Laboratory data

Q: What Debye temperature has been measured for H2 (solid, para-hydrogen, from data near half the Debye temperature, calorimetric)?
A: 115 K.

Q: What Debye temperature has been measured for Re (low-temperature limit, calorimetric)?
A: 430 K.

Q: What Debye temperature has been measured for Ta0.55Rh0.45 (amorphous)?
A: 247 K.

Q: What Debye temperature has been measured for Sm3Ga5O12 (Ia-3d, garnet, elastic)?
A: 512 K.

Q: What Debye temperature has been measured for In (face-centred tetragonal, 298 K)?
A: 129 K.

Task: give the experimental result for Cu (fcc, low-temperature limit, derived from elastic moduli, elastic).
Answer: Debye temperature 344 K

Task: give the experimental result for La (calorimetric, 2 to 180 K).
Answer: Debye temperature 132 K

Q: What Debye temperature has been measured for KCl (calorimetric)?
A: 235.1 K.

Q: What Debye temperature has been measured for Cd (from low-temperature T^3 heat capacity, calorimetric)?
A: 209 K.

Q: What Debye temperature has been measured for Ge (Debye fit near T/theta = 0.3, calorimetric)?
A: 370 K.

Task: give the experimental result for Os (low-temperature limit, calorimetric).
Answer: Debye temperature 500 K

Q: What Debye temperature has been measured for Dy (polycrystal, elastic)?
A: 180 K.

Q: What Debye temperature has been measured for Sr2RuO4 (polycrystal, low-temperature limit, fit 4-12 K, calorimetric)?
A: 417 K.

Task: give the experimental result for CsBr (cubic).
Answer: Debye temperature 148 K

Task: give the experimental result for W (limit at 0 K, calorimetric).
Answer: Debye temperature 378 K

Q: What Debye temperature has been measured for Ce (0 K)?
A: 146 K.